{"formula": "C (graphite, natural Sri Lanka graphite, approximate)", "source": "measured", "density [g/cm³]": 2.25}
{"formula": "BaSnS2 (monoclinic, calculated from X-ray cell)", "source": "measured", "density [g/cm³]": 4.65}
{"formula": "Ni (polycrystal, >99% pure, annealed, 298 K)", "source": "measured", "density [g/cm³]": 8.9}
{"formula": "PbO2 (tetragonal, 298 K)", "source": "measured", "density [g/cm³]": 9.64}
{"formula": "Rb2Fe(SeO4)2(H2O)6 (monoclinic)", "source": "measured", "density [g/cm³]": 2.819}
{"formula": "(CaO)5(SiO2)6(H2O)5 (11 A tobermorite)", "source": "measured", "density [g/cm³]": 2.44}
{"formula": "NaSb (P21/c, monoclinic, calculated density)", "source": "measured", "density [g/cm³]": 4.03}
{"formula": "CaO (298 K)", "source": "measured", "density [g/cm³]": 3.4}
{"formula": "TiO2 (I41/amd, anatase, typical average for mineral)", "source": "measured", "density [g/cm³]": 3.9}
{"formula": "Ca2PO4OH(H2O)2 (isoclasite)", "source": "measured", "density [g/cm³]": 2.92}
{"formula": "Ca4Pb6Si6O21Cl2 (nasonite)", "source": "measured", "density [g/cm³]": 5.63}
{"formula": "Np (293 K)", "source": "measured", "density [g/cm³]": 20.21}